Values from experiment

Experiments find that W (bcc, 1273 K) has a Young's modulus of 340 GPa.

Experiments find that TiC has a Young's modulus of 451 GPa.